- CdAs2 (approximate value, crystalline): band gap (experimental) 1.0 eV
- CrSb2 (thermal gap, resistivity versus temperature, 300 to 550 K): band gap (experimental) 0.2 eV
- Mg2Sn (Fm-3m, antifluorite, 298 K): band gap (experimental) 0.2 eV
- CuIn3Se5 (298 K): band gap (experimental) 1.2 eV
- WO3 (P21/c, powder, monoclinic I (γ-WO3), sheet-like crystals, mainly {002} facets): band gap (experimental) 2.8 eV
- Ga0.472In0.528As (film, direct, undoped LPE layer, excitonic effects included, optical absorption fit, 77 K): band gap (experimental) 0.8 eV
- CuBr (F-43m, sphalerite, 298 K): band gap (experimental) 2.9 eV
- InP (direct, 300 K): band gap (experimental) 1.3 eV
- Sb2O5 (film, anodic passive film on the metal): band gap (experimental) 3.0 eV
- SbNbO4 (powder): band gap (experimental) 3.1 eV
- CaBi4Ti4O15: band gap (experimental) 3.4 eV
- Bi2YNbO7: band gap (experimental) 2.0 eV